Experimental results

| composition | standard entropy [cal/(mol K)], measured |
|---|---|
| NiSO4(H2O)6 (green) | 79.391 |
| Mo5Si3 (298 K) | 49.556 |